Measured properties

Lu (300 K) | lab-measured | Seebeck coefficient -4.3 μV/K
Hf (polycrystal, 500 K) | lab-measured | Seebeck coefficient 8 μV/K
CoSb3 (Im-3, 1e+19 carriers per cm³, skutterudite, p-type, undoped, 99.9% dense, 298 K) | lab-measured | Seebeck coefficient 108 μV/K
Sb (rhombohedral, along bisectional axis, in the basal plane, 100 K) | lab-measured | Seebeck coefficient 15 μV/K
Zr (orientation average, 150 K) | lab-measured | Seebeck coefficient 7.5 μV/K
Bi0.36Sb1.64Te3 (R-3m, polycrystal, p-type, 2.87-3.86e19 holes per cm3 across series, melt-spun at 2000 rpm, 298 K) | lab-measured | Seebeck coefficient 184 μV/K
Bi2Te3 (p-type, Pb- or Ge-doped, 3-6e19 holes per cm3, approximate, 298 K) | lab-measured | Seebeck coefficient 120 μV/K
BaCuTeF (P4/nmm, film, 1.7e+20 carriers per cm³, polycrystalline film, p-type, 298 K) | lab-measured | Seebeck coefficient 130 μV/K
La0.1Co4Sb12 (2.3e+20 carriers per cm³, filled skutterudite, nominal filling, 4.9% void occupancy found) | lab-measured | Seebeck coefficient -152 μV/K
Hg2.82AsF6 (along c, 298 K) | lab-measured | Seebeck coefficient 2.2 μV/K
ZrGe2 | lab-measured | Seebeck coefficient -5.6 μV/K
ScAs (Fm-3m, n-type, carrier density 2-6e21 per cm3, 298 K) | lab-measured | Seebeck coefficient -70 μV/K
Al69.7Ni20.3Co10 (decagonal quasicrystal, along periodic axis, along c, 298 K) | lab-measured | Seebeck coefficient 1.9 μV/K
Pt (1873 K) | lab-measured | Seebeck coefficient -28.8 μV/K
HgBa2CaCu2O6 (Hg-1212, as grown, oxygen content 6+delta, approximate peak value, 140 K) | lab-measured | Seebeck coefficient 12 μV/K
Cd (in the basal plane, 273 K) | lab-measured | Seebeck coefficient 3.16 μV/K